Reported measurements

UPt3 | experimental | superconducting temperature 0.52 K
TlBa2Ca2Cu3O9 (maximum, slightly oxygen-deficient after quenching, nominal oxygen content) | experimental | superconducting temperature 120 K
FeSe (monolayer, single layer on SrTiO3, electron-doped by substrate, approximate gap-opening temperature) | experimental | superconducting temperature 60 K
TaNb2HfZrTi (Im-3m, bcc) | experimental | superconducting temperature 7.8 K
Na2Rb0.5Cs0.5C60 (fcc) | experimental | superconducting temperature 8 K
GdBa2Cu3O7 (ceramic, intragranular, nominal O7-δ, underdoped) | experimental | superconducting temperature 91.7 K
Nb0.075Ir0.925 | experimental | superconducting temperature 0.17 K
Mo0.222Re0.222Ru0.222Pd0.167Pt0.167C0.25 (fcc) | experimental | superconducting temperature 1.87 K
LaRhSi2 (oC16 (CeNiSi2)) | experimental | superconducting temperature 3.42 K
Al3Mg2 (face-centred cubic) | experimental | superconducting temperature 0.84 K
Hg0.7Cr0.3Sr2Ca2Cu3O8.15 (polycrystal, 1223, onset, nominal composition, synthesised at 6 GPa) | experimental | superconducting temperature 98 K
ErRh4B4 (LuRh4B4 type, oC108) | experimental | superconducting temperature 4.3 K
Nb3Ge (Pm-3n, A15) | experimental | superconducting temperature 23.2 K
SrTiO3 (doped, n about 1e20) | experimental | superconducting temperature 0.47 K
LaC1.35 (I-43d, sesquicarbide, Pu2C3 type, not a bulk superconductor by specific heat) | experimental | superconducting temperature 11 K
V3Si | experimental | superconducting temperature 16 K